Reported measurements

Task: give the experimental result for CaZr0.985Ti0.015O3 (ceramic, at about 4 GHz).
Answer: static permittivity 29